Al0.51Ga0.49N (film, top layer of UV detector structure on sapphire, optical absorption, 298 K) was studied experimentally, and its optical gap equals 4.6 eV.
CuI (film, direct, spin-coated film about 13 nm thick, Tauc plot) was studied experimentally, and its optical gap equals 2.9 eV.
CrO3 was studied experimentally, and its optical gap equals 2.0 eV.
Ge2Sb2Te5 (amorphous, film, doped with 3 wt.% In, as-deposited, spectrophotometry and ellipsometry) was studied experimentally, and its optical gap equals 0.64 eV.
As measured, ZnS (F-43m, film, sphalerite, chemical bath deposited film) is found to have an optical gap of 3.45 eV.
As measured, Bi2MoO6 (powder, from absorption edge, UV-vis diffuse reflectance) is found to have an optical gap of 2.68 eV.
ZnO (P63mc, film, wurtzite, electrodeposited at 0 C, nanocrystalline with 10-15 nm grains) was studied experimentally, and its optical gap equals 3.37 eV.
As measured, Mn2V2O7 (film, indirect, UV-visible absorption) is found to have an optical gap of 1.6 eV.
GaP (film, microcrystalline, plasma-enhanced ALD at 380 C, optical absorption) was studied experimentally, and its optical gap equals 2.2 eV.
As measured, Se (approximate value, 298 K) is found to have an optical gap of 1.85 eV.
NiO (film, spin-coated sol-gel film, non-stoichiometric NiOx, ellipsometry) was studied experimentally, and its optical gap equals 3.6 eV.
Pr2O3 (occupied 4f to conduction band, optical) was studied experimentally, and its optical gap equals 3.9 eV.
CeO2 (direct, conventional (non-nanorod) material) was studied experimentally, and its optical gap equals 3.19 eV.
As measured, CsVO3 (absorption edge, approximate) is found to have an optical gap of 3.4 eV.
As measured, BaCeO3 (powder, onset of absorption edge, air-annealed, optical transmission) is found to have an optical gap of 3.1 eV.
As measured, ScBr3 (p to d band edge, approximate, optical absorption) is found to have an optical gap of 3.5 eV.
As measured, In2Zn5O8 (film, optical absorption) is found to have an optical gap of 3.12 eV.
As measured, K0.46Bi0.46Ba0.08TiO3 (ceramic, direct, UV-visible) is found to have an optical gap of 3.05 eV.
ZnS (film, chemical bath deposited at pH 11.50) was studied experimentally, and its optical gap equals 3.67 eV.
As measured, ZnO (P63mc, film, wurtzite, undoped, sputtered at 275 C, optical transmittance and reflectance) is found to have an optical gap of 3.3 eV.
YBa2Cu3O6 (film, single-crystal epitaxial film, charge-transfer gap, E perpendicular to c, optical transmittance, in the basal plane, 298 K) was studied experimentally, and its optical gap equals 1.5 eV.
Si (approximate value, 298 K) was studied experimentally, and its optical gap equals 1.12 eV.
As measured, Zn3In2S6 (E perpendicular to c, absorption, in the basal plane, 300 K) is found to have an optical gap of 2.8 eV.
SnS (film, cubic, direct, chemical bath deposited) was studied experimentally, and its optical gap equals 1.74 eV.
Ni0.5Zn0.5Fe2O4 (ceramic, direct, sintered at 1000 C) was studied experimentally, and its optical gap equals 1.97 eV.
ZrSe3 (P21/m, ZrSe3 type) was studied experimentally, and its optical gap equals 1.25 eV.
As measured, ZnO (P63mc, film, wurtzite, sol-gel, solution 1, preheated 250 C, not annealed, optical transmittance) is found to have an optical gap of 3.52 eV.
As measured, MoO3 (film, thermally evaporated, as-deposited) is found to have an optical gap of 3.16 eV.
As measured, Cu2O (film, electrodeposited) is found to have an optical gap of 1.95 eV.
As measured, CdTe (film, cubic, as-deposited, electroplated at 65 C, Tauc plot) is found to have an optical gap of 1.53 eV.
As measured, CuInS2 (chalcopyrite, direct) is found to have an optical gap of 1.5 eV.
As measured, ZnO (film, Al-doped (AZO), 3 layers, about 120 nm thick, optical absorption edge) is found to have an optical gap of 3.2 eV.